By experiment, one obtains for SiO2 (orthorhombic) a melting point of 1703 °C.
By experiment, one obtains for KAlSi2O6 a melting point of 1686 °C.